Reported measurements

composition	melting point (lab-measured) [°C]
Ag	950
FeS	1160
SeF4	-9.5
MgAl4O7 (cubic)	2080
Tl2CrO4	635
Si (approximate)	1410
K2TiCl5 (incongruent)	605
Pt0.892Rh0.108 (solidus)	1830
GaAs	1240
Al2O3 (hexagonal)	2040
Cs3InCl6 (β)	632
Co2Si	1330
InF3 (hexagonal, approximate)	1170
HBO2 (HBO2 I, cubic)	236
NaOH(H2O)	64
KGa2Cl7	128